As measured, GaAs (sputtered WSi2 under Ti-Pt-Au, ideality factor 1.4, with WSi2) is found to have a Schottky barrier for electrons of 0.7 eV.

As measured, ZnSe (n-type; average where reported values spread, with Al, 300 K) is found to have a Schottky barrier for electrons of 0.75 eV.

GaAs (film, 1e+16 carriers per cm³, MOCVD-grown GaAs, metal deposited in UHV, with Cr) was studied experimentally, and its Schottky barrier for electrons equals 0.8 eV.

GaP (n-type; average where reported values spread, with Ti, 300 K) was studied experimentally, and its Schottky barrier for electrons equals 1.12 eV.

As measured, Ge (n-type, no interlayer, with Al) is found to have a Schottky barrier for electrons of 0.62 eV.

As measured, GaAs ((110) face, n-type, air-exposed cleaved surface, after 370 C anneal, with Cr, I-V) is found to have a Schottky barrier for electrons of 0.76 eV.

As measured, GaSb (with Au, 300 K) is found to have a Schottky barrier for electrons of 0.6 eV.

As measured, SiC (n-type; average where reported values spread, with Cu, 300 K) is found to have a Schottky barrier for electrons of 1.3 eV.

As measured, Si ((100) face, 30 s wet etched, possible thin interfacial layer, with Au, 298 K) is found to have a Schottky barrier for electrons of 0.94 eV.

As measured, SiC (film, 4H, epilayer doped about 2e15 cm-3, Schottky diode, with Ni) is found to have a Schottky barrier for electrons of 1.69 eV.

GaSb (vacuum-cleaved surface, with Au, 298 K) was studied experimentally, and its Schottky barrier for electrons equals 0.6 eV.

As measured, GaAs (film, 1e+16 carriers per cm³, n-type, polycrystalline film, after 20 min anneal at 325 C, interface reacted, with Au) is found to have a Schottky barrier for electrons of 0.67 eV.